Reported measurements

According to lab measurements, AgBiTe2 (halite, high-temperature phase) has a unit cell of a = 6.16 Å.
In the laboratory, Zn (hexagonal) shows a unit cell of a = 2.66 Å, c = 4.95 Å.
In the laboratory, NbN (P63/mmc, ε, TiAs type, 298 K) shows a unit cell of a = 2.95 Å, c = 11.25 Å.
According to lab measurements, MgTe (P63mc, wurtzite) has a unit cell of a = 4.53 Å, c = 7.35 Å.
In the laboratory, Ba2NaNb5O15 (orthorhombic tungsten bronze) shows a unit cell of a = 17.59 Å, b = 17.61 Å, c = 7.98 Å.
In the laboratory, PbAs2S4 (sartorite, pseudocell) shows a unit cell of a = 19.62 Å, b = 7.89 Å, c = 4.19 Å.
In the laboratory, Al8FeMg3Si (E9b) shows a unit cell of a = 6.62 Å, c = 7.92 Å.
According to lab measurements, MoS2 (2H) has a unit cell of a = 3.15 Å, c = 12.3 Å.